According to lab measurements, Ru(SO3H)2(NH3)4 (P21/c, trans isomer, for Ru-N) has a bond length of 2.14 Å.
According to lab measurements, Mg1.93Mn1.07BO5 (Pbam, ludwigite, for B-O) has a bond length of 1.384 Å.
According to lab measurements, ErPO4 (I41/amd, for P-O) has a bond length of 1.54 Å.
According to lab measurements, Ni50Nb50 (amorphous, for Ni-Ni) has a bond length of 2.5 Å.
In the laboratory, Cr(NH3)6CuCl5 (Fd-3c, axial bond of trigonal bipyramid, for Cu-Cl) shows a bond length of 2.296 Å.
According to lab measurements, USi (Pnma, orthorhombic, for U-U) has a bond length of 3.62 Å.
According to lab measurements, MnF3 (C2/c, monoclinic, distorted VF3 type, middle of three distances in distorted octahedron, for Mn-F) has a bond length of 1.91 Å.
In the laboratory, Po (Pm-3m, α-Po, for Po-Po) shows a bond length of 3.36 Å.
In the laboratory, (XeF2)(XeF4) (P21/c, in the XeF4 molecule, shorter bond, for Xe-F) shows a bond length of 1.945 Å.
In the laboratory, Cs2UNb6Cl15O3 (mean within Nb6 cluster, for Nb-Nb) shows a bond length of 2.948 Å.
In the laboratory, Mn3Ta3O (eta-carbide (Fe3W3C type), mean distance, approximate composition, for Ta-O) shows a bond length of 2.08 Å.
According to lab measurements, BaTiO3 (tetragonal perovskite, shortest Ti-O distance, for Ti-O) has a bond length of 1.86 Å.
According to lab measurements, Pu (Fddd, γ, high-temperature phase, for Pu-Pu) has a bond length of 3.03 Å.
According to lab measurements, LiClO4(H2O)3 (mean over octahedral Li-O distances, for Li-O) has a bond length of 2.13 Å.
According to lab measurements, CdP2 (Pna21, α, for P-P) has a bond length of 2.167 Å.
In the laboratory, YBa2(Cu0.83Co0.17)3O7 (powder, tetragonal, short Co-O shell around Co dopant; oxygen content 7-delta, for Co-O) shows a bond length of 1.84 Å.